YbAgGe has a band gap of 0 eV. It is a metal.

La5Ti2AgS5O7 is a semiconductor. Its band gap is about 2.2 eV.